compound & method & Pockels coefficient [pm/V] \\
\hline
LiTaO3 (at 632.8 nm, r33, unclamped, stoichiometric) & experiment & 35.8 \\
ZnTe (r41) & experiment & 4 \\
ZnS (F-43m, at 650 nm, zincblende, r41, unclamped) & experiment & 2.1 \\
LiNbO3 (at 633 nm, 3m, r33, clamped (high frequency)) & experiment & 30.8 \\
AgGaSe2 (at 1150 nm, tetragonal, r63, unclamped) & experiment & 3.9 \\
BaTiO3 (P4mm, at 546 nm, tetragonal perovskite, r51, unclamped) & experiment & 1640 \\
KSr2Nb5O15 (at 633 nm, effective rc = r33-(n1/n3)^3 r13, unclamped) & experiment & 130 \\
RbH2PO4 (at 633 nm, r63) & experiment & 12.5 \\
RbTiOAsO4 (at 632.8 nm, r51, unclamped, 298 K) & experiment & 12.3 \\
GaAs (F-43m, at 10600 nm, zincblende, r41, unclamped) & experiment & 1.6 \\
Ba2NaNb5O15 (at 633 nm, orthorhombic, tungsten bronze type, r15) & experiment & 90 \\
KH2PO4 (component not named, field along optic axis) & experiment & -10.7 \\
CuBr (F-43m, zincblende, r41, unclamped) & experiment & 0.85 \\
Pb3MgNb2O9 (at 630 nm, field-induced orthorhombic mm2, r13, linearised, bias above 4 kV/cm along [011], 298 K) & experiment & 69 \\
NH4H2PO4 (at 546 nm, r41 = r52) & experiment & 23.76 \\
BaTiO3 (ceramic, at 632.8 nm, apparent longitudinal coefficient of poled ceramic, from V(half-wave) = wavelength/(2 n^3 r)) & experiment & 59 \\